Experimental results

formula	thermal conductivity (experimental) [W/(m K)]
Mg (273 K)	153
SiO2 (quartz, along a, 422 K)	4.5
Ta (heat-exchanger construction material)	53
Pr (polycrystal, 300 K)	13
KCl (298 K)	6.6
Ru (smoothed fit to data, 2000 K)	83.981
SiO2 (amorphous, 1273 K)	2.1
Al2O3 (sapphire)	35.1